[experimental] USb (Fm-3m, rock-salt, triple-k type-I, spins along [111]): magnetic order = antiferromagnetic
[experimental] LaFeO3 (Pnma, orthorhombic perovskite, slightly canted, weak ferromagnetism along c): magnetic order = antiferromagnetic
[experimental] LaMnO3 (low temperature, undoped): magnetic order = antiferromagnetic
[experimental] FePt3 (Pm-3m, Cu3Au type, atomically ordered): magnetic order = antiferromagnetic
[experimental] NdFe4Sb12 (polycrystal, only 83-84% Nd site occupancy): magnetic order = ferromagnetic
[experimental] FeCl2 (hexagonal layered): magnetic order = antiferromagnetic
[experimental] Ca4Mn3O10: magnetic order = antiferromagnetic
[experimental] YBa2Cu3O6.1: magnetic order = antiferromagnetic
[experimental] CsMnBr3 (P63/mmc, stacked triangular lattice): magnetic order = antiferromagnetic
[experimental] FeSO4F: magnetic order = antiferromagnetic
[experimental] DyAlO3 (orthorhombic perovskite): magnetic order = antiferromagnetic
[experimental] CrSb2 (Pnnm, marcasite/loellingite type): magnetic order = antiferromagnetic
[experimental] CdCr2S4 (spinel): magnetic order = ferromagnetic
[experimental] Fe0.7Ni0.3 (before annealing, mainly bcc): magnetic order = ferromagnetic
[experimental] EuFe2P2: magnetic order = ferromagnetic
[experimental] URhGe (Pnma, TiNiSi type): magnetic order = ferromagnetic
[experimental] Tb (below 220 K): magnetic order = ferromagnetic
[experimental] K2FeF5(H2O) (C2/c): magnetic order = antiferromagnetic
[experimental] ErCo2B2: magnetic order = antiferromagnetic
[experimental] Pb3Mn2WO9 (perovskite): magnetic order = antiferromagnetic
[experimental] CrOCl (at low temperatures): magnetic order = antiferromagnetic
[experimental] MnF2 (tetragonal cell): magnetic order = antiferromagnetic
[experimental] PuSb (antiferromagnetic between about 70 and 90 K): magnetic order = ferromagnetic
[experimental] Tm (c-axis cone structure): magnetic order = ferrimagnetic